Values from experiment

Researchers measured Ag (isotropic) and found that its shear modulus is 27 GPa.
When MoSi2 (I4/mmm, tetragonal, about 95% dense, 5.991 g/cc) is measured, the shear modulus is 164.8 GPa.
When Mo (bcc, single-crystal <111> shear, (c11-c12+c44)/3, along [111]) is measured, the shear modulus is 134 GPa.
When ZrC (polycrystal, cubic, 293 K) is measured, the shear modulus is 170 GPa.